{"formula": "Mg (polycrystal, hcp)", "source": "lab-measured", "Poisson's ratio": 0.29}